Values from experiment

| composition | diffusion prefactor D0 [cm²/s], measured |
|---|---|
| Al (fcc, for Cu) | 0.08 |
| Ag (infinite dilution, for Sb) | 0.17 |
| Ni (for H) | 0.0069 |
| Al0.9827Zn0.0173 (polycrystal, for Zn, 613 to 893 K) | 0.18 |
| Ni0.9479Nb0.0521 (for Ni, 1303 to 1503 K) | 0.2 |
| Cu2O (bulk, at 1 atm O2; scales as pO2(atm)^0.48, for O, 985 to 1373 K) | 0.0022 |
| CaF2 (Fm-3m, fluorite, intrinsic, for Sr) | 170000 |
| Co (β, for Co) | 0.5 |
| Co (for Co, 944 to 1743 K) | 2.54 |
| NaCl (simultaneous with Co, bent profiles, for Sr, 873 to 1023 K) | 0.0413 |
| Ti (β, low-temperature term of two-exponential fit, for Mo, 1170 to 1900 K) | 0.0007 |
| Lu2O3 (for O, 1293 to 1573 K) | 0.000188 |
| Co0.799Ni0.201 (for Ni, 1137 to 1261 K) | 1.66 |
| Fe (δ, for Fe, 1683 to 1765 K) | 92 |
| SiO2 (amorphous, for B) | 7.23e-06 |
| Fe (γ, for C) | 0.07 |